Task: give the experimental result for Cs2MnCoF6 (12R).
Answer: saturation moment per atom 0.199 μB

Q: What saturation moment per atom has been measured for Ba2Zn2Fe12O22 (Y-type hexagonal ferrite, 0 K)?
A: 0.484 μB.

Task: give the experimental result for La(Co0.885Si0.115)13 (4.2 K).
Answer: saturation moment per atom 1.06 μB

Task: give the experimental result for PbFe12O19 (P63/mmc, magnetoplumbite, crystal-oriented sample, extrapolated to 0 K and infinite field, 0 K).
Answer: saturation moment per atom 0.625 μB

Q: What saturation moment per atom has been measured for Fe0.7Co0.3 (Im-3m, bcc)?
A: 2.45 μB.

Q: What saturation moment per atom has been measured for Tb (low-temperature saturation in applied field, 0 K)?
A: 9.34 μB.

Q: What saturation moment per atom has been measured for Gd (printed per Gd atom)?
A: 7.5 μB.

Q: What saturation moment per atom has been measured for Sr1.85Eu0.15FeMoO6 (Fm-3m, cubic double perovskite, 21.20% Fe/Mo antisite defects, 5 K)?
A: 0.221 μB.

Task: give the experimental result for Y2Fe14B (77 K).
Answer: saturation moment per atom 1.79 μB

Task: give the experimental result for Y3Fe5O12 (Ia-3d, garnet, spontaneous moment extrapolated to 0 K, 0 K).
Answer: saturation moment per atom 0.248 μB

Q: What saturation moment per atom has been measured for CoCr2O4 (Fd-3m, spinel, 0 K)?
A: 0.0257 μB.

Q: What saturation moment per atom has been measured for BaMg2Fe16O27 (W-type hexaferrite, 0 K)?
A: 0.565 μB.